Experiments find that Fe3O4 (spinel) has a melting point of 1870 K. Experiment gives BeO a melting point of 2833 K. Experiments find that SrB6 (cubic) has a melting point of 2508 K. Experiment gives Na2S (cubic) a melting point of 1453 K.